formula, source, Seebeck coefficient [μV/K]
"Pu (ε, approximate)", lab-measured, 4
Pt (873 K), lab-measured, -15.2
Cs (273 K), lab-measured, 0.1
"Sb2Te3 (film, 4.2e+19 carriers per cm³, p-type, (00l)-oriented film, in the basal plane, 298 K)", lab-measured, 214
"Al64Cu20Co15Si1 (decagonal quasicrystal, in the basal plane, 298 K)", lab-measured, -4.5
W (273 K), lab-measured, 0.13
"Cr (older Pb reference scale, 273 K)", lab-measured, 18.8
"BaMoO3 (perovskite, 1000 K)", lab-measured, -30